Experimental results

According to lab measurements, ZnSe (to metallic phase, increasing pressure, purity uncertain, 298 K) has a transition pressure of 139 kbar.